Experiment gives Re (773 K) a resistivity of 52.6 μΩ cm. Experiment gives Al (polycrystal, d.c., drawn waveguide metal) a resistivity of 2.9 μΩ cm. Experiments find that Pd (electrical conductivity, 300 K) has a resistivity of 11 μΩ cm. Experiment gives Tl (polycrystal, 573.2 K) a resistivity of 38 μΩ cm. Experiments find that Ga (orthorhombic, along c, 302.85 K) has a resistivity of 54.3 μΩ cm. Experiment gives W (nominal value of certified reference material, 293 K) a resistivity of 5 μΩ cm. Experiments find that Au0.0054Pd0.9946 (300 K) has a resistivity of 11.12 μΩ cm. Experiment gives Fe0.899Co0.095Cr0.006 (polycrystal, textured sheet, nominal composition, percentages taken as weight) a resistivity of 22.9 μΩ cm. Experiment gives Fe (293 K) a resistivity of 9.69 μΩ cm. Experiments find that Fe0.737Si0.164Al0.099 has a resistivity of 80 μΩ cm. Experiment gives Au0.982Ag0.018 (99 wt% Au, 400 K) a resistivity of 3.63 μΩ cm. Experiments find that Mo0.835W0.165 (probably heavily worked wire, 293 K) has a resistivity of 8.3 μΩ cm. Experiments find that Sb (conductivity, 273 to 303 K) has a resistivity of 40.3 μΩ cm. Experiment gives Mg77Zn23 (amorphous, melt-spun metallic glass, 293 K) a resistivity of 43.1 μΩ cm. Experiment gives Pt0.927Cu0.073 (disordered solid solution) a resistivity of 29 μΩ cm. Experiments find that Fe0.412Ni0.588 (300 K) has a resistivity of 22.5 μΩ cm. Experiment gives Au0.005Pd0.995 (1 wt% Au, 300 K) a resistivity of 11.12 μΩ cm. Experiment gives Cu0.756Au0.244 (50 wt% Cu, 300 K) a resistivity of 11.25 μΩ cm. Experiments find that Ti (hcp, 293 K) has a resistivity of 42 μΩ cm. Experiments find that W (bulk, 293 K) has a resistivity of 5.5 μΩ cm. Experiments find that W (bcc, 293 K) has a resistivity of 5.65 μΩ cm. Experiments find that Cu (annealed) has a resistivity of 1.6 μΩ cm. Experiments find that Cu (77 K) has a resistivity of 0.25 μΩ cm. Experiments find that Pb (170 K) has a resistivity of 11.8 μΩ cm.